Experimental results

Ce0.005La0.995 by measurement -> superconducting temperature 4.6 K